Measured properties

## Pb6Bi2S9 (aschamalmite)
Experimental results
unit cell: a = 13.719 Å

## HfNbTaTiZr (bcc)
Experimental results
unit cell: a = 3.404 Å

## HoB100
Experimental results
unit cell: a = 23.441 Å

## As4S4 (high-temperature monoclinic)
Experimental results
unit cell: a = 9.957 Å, b = 9.335 Å, c = 8.889 Å

## Ba3Ge2O4Te3 (trigonal)
Experimental results
unit cell: a = 10.952 Å, c = 8.974 Å

## Br (base-centred orthorhombic)
Experimental results
unit cell: a = 4.49 Å, b = 6.68 Å, c = 8.74 Å

## SrTi0.5Ta0.5O3 (Pm-3m)
Experimental results
unit cell: a = 3.967 Å

## Tl2SeO4 (orthorhombic)
Experimental results
unit cell: a = 7.935 Å, b = 10.944 Å, c = 6.089 Å

## Ni3In7 (γ brass with voids, composition uncertain, 70-72 at.% In)
Experimental results
unit cell: a = 9.18 Å

## Cu2CdSiSe4 (orthorhombic, low-temperature modification)
Experimental results
unit cell: c = 6.539 Å

## Sn12Sb2Te15 (cubic, quenched metastable high-temperature phase)
Experimental results
unit cell: a = 6.278 Å

## Li1.06Ni0.5Co0.2Mn0.3O2 (R-3m, powder, synthesised at 980 C)
Experimental results
unit cell: a = 2.879 Å, c = 14.26 Å

## Na3Bi (P63/mmc, DO18)
Experimental results
unit cell: a = 5.46 Å, c = 9.68 Å

## Fe0.81Ga0.19 (Im-3m, A2 (disordered bcc))
Experimental results
unit cell: a = 2.904 Å

## RbAlSi3O8 (high sanidine, 298 K)
Experimental results
unit cell: a = 8.839 Å, b = 13.034 Å, c = 7.182 Å

## La2C3 (I-43d, Pu2C3 type, cubic)
Experimental results
unit cell: a = 8.803 Å